Reported measurements

S (for S-S) by measurement -> bond length 2.1 Å